TiRh
Gap: 0 eV

ScRh2
Gap: 0 eV

La5Rh4
Gap: 0 eV

RhSc
Gap: 0 eV

CuRh2Se4
Gap: 0 eV

Rh2O3 (I)
Gap: 1.4 eV